Measured properties

## In2Se3 (hexagonal, graphite-like layered modification, pseudo-cell, superstructure has 4a)
Experimental results
unit cell: c = 19.24 Å

## FeSiO3 (orthoferrosilite)
Experimental results
unit cell: a = 18.43 Å, b = 9.06 Å, c = 5.26 Å

## KMnF3 (I4/mcm, tetragonal, below Tc1, 95 K)
Experimental results
unit cell: a = 5.88 Å, c = 8.38 Å

## Am0.33NbO3 (La0.33NbO3 type)
Experimental results
unit cell: c = 7.83 Å

## K4Na4Al8Si8O32(H2O)10 (amicite)
Experimental results
unit cell: a = 10.23 Å, b = 10.42 Å, c = 9.88 Å

## Na2Mn5FeAl(PO4)6 (bobfergusonite, natural mineral, P21/n setting)
Experimental results
unit cell: a = 12.78 Å, b = 12.49 Å, c = 11.04 Å

## Ca(Co0.5Re0.5)O3 (orthorhombic perovskite)
Experimental results
unit cell: a = 5.46 Å, b = 7.71 Å, c = 5.58 Å

## Ca24Al12(OH)78(SO4)(CO3)2(H2O)36 (powder, AFm, trigonal R, dried at 35% relative humidity)
Experimental results
unit cell: a = 5.77 Å, c = 49.52 Å